Table 6. Band gap of some solids
Material	E_g (eV)
antimony selenoiodide	1.7
Tl3SbS3	1.8